Experimental results

SiO2 (quartz, X-cut, thickness mode, approximate) by measurement -> piezoelectric coefficient d11 2.3 pC/N
SiO2 (quartz, right-handed quartz) by measurement -> piezoelectric coefficient d11 2.3 pC/N
SiO2 (quartz, longitudinal compression along polar X axis, magnitude, along a) by measurement -> piezoelectric coefficient d11 2.1 pC/N
SiO2 (quartz, at ultrasonic frequency, 298 K) by measurement -> piezoelectric coefficient d11 2.3 pC/N